Researchers measured Cs2Cd(SO4)2(H2O)6 (at 656 nm, monoclinic, least principal value) and found that its refractive index is 1.4951.
Researchers measured Na2Ni(SO4)2(H2O)4 (at 589 nm, greatest principal value) and found that its refractive index is 1.52.
When Na4CeTiPSi7O22(H2O)5 (at 589 nm, laplandite, middle principal value) is measured, the refractive index is 1.584.
Researchers measured CdTe (F-43m, at 5100 nm, zincblende) and found that its refractive index is 2.684.
Researchers measured CdSe (at 1550 nm, in the basal plane) and found that its refractive index is 2.48.
Researchers measured YbF3 (at 589 nm, middle principal value) and found that its refractive index is 1.58.
When BeSeO4(H2O)4 (at 486 nm, orthorhombic, middle principal value) is measured, the refractive index is 1.5084.
Researchers measured SnO2 (P42/mnm, at 589 nm, cassiterite, yellow light, artificial violet crystal, in the basal plane) and found that its refractive index is 1.9965.
When Mg3BO3F3 (at 589 nm, least principal value) is measured, the refractive index is 1.4858.
When GaSe (at 632.8 nm, in the basal plane) is measured, the refractive index is 2.97.
When ZnS (infrared material) is measured, the refractive index is 2.2.
When ZnO (P63mc, at 670 nm, zincite, along c) is measured, the refractive index is 2.005.
When PbTe (at 1060 nm, 298 K) is measured, the refractive index is 4.2.
Researchers measured BaCdBr4(H2O)4 (at 589 nm, middle principal value, 298 K) and found that its refractive index is 1.702.
Researchers measured (NH4)AlSi3O8 (at 589 nm, buddingtonite, middle principal value) and found that its refractive index is 1.531.
Researchers measured SiO2 (at 643.85 nm, quartz, in the basal plane, 293 K) and found that its refractive index is 1.5422.
When Na3HP2O6(H2O)9 (at 535 nm, middle principal value) is measured, the refractive index is 1.4769.
Researchers measured Na4Ca3Al10O20 (at 589 nm, middle principal value) and found that its refractive index is 1.592.
When Ca4Al2Fe2O10 (at 589 nm, celite, least principal value) is measured, the refractive index is 1.98.
When FeO (at 589 nm, synthetic end-member of MgO-FeO series) is measured, the refractive index is 2.32.
When Cs2SnCl6 (at 589 nm) is measured, the refractive index is 1.647.
When Mg9Si4O16F2 (at 589 nm, clinohumite, synthetic pure F compound, least principal value) is measured, the refractive index is 1.608.
When Na4SiO4 (single listed value) is measured, the refractive index is 1.53.
When SrS2O6(H2O)4 (at 589 nm, in the basal plane) is measured, the refractive index is 1.5297.